Reported measurements

## H3PO4 (P21/c)
Measured results
melting point: 42.35 °C